Reported measurements

compound, source, zone-centre TO phonon [cm⁻¹]
"Si (first-order Raman peak, crystalline Si)", measured, 520
"GaSb (F-43m, zincblende, 298 K)", measured, 224
"HgTe (F-43m, zincblende, 77 K)", measured, 118
"ZnS (zincblende, k = 0)", measured, 273
"AlN (P63mc, wurtzite, A1, unstrained)", measured, 608
"Ge (Fd-3m, diamond, degenerate with LO, 298 K)", measured, 303
"AlN (P63mc, wurtzite, E1, whisker)", measured, 667
"NaF (Fm-3m, rock-salt)", measured, 239
InP (300 K), measured, 308
PbSe (film), measured, 47
"CdS (P63mc, wurtzite, A1, bulk)", measured, 228
RbBr (low temperature), measured, 94
"Ge (bulk crystalline Ge, Ge-Ge Raman mode)", measured, 300
"Si (Fd-3m, diamond, zone-centre optical mode, TO and LO degenerate)", measured, 520
ZnS0.330Se0.670 (higher-frequency of two TO modes), measured, 288
KI (cubic), measured, 101
RbBr (300 K), measured, 90
AgBr, measured, 79
ZnS0.81Se0.19 (S-like (ZnS-like) mode of two-mode mixed crystal), measured, 274
"ZnO (film, hexagonal, E1)", measured, 405
"Ga0.496In0.504P (film, InP-like mode, partially ordered alloy, 298 K)", measured, 328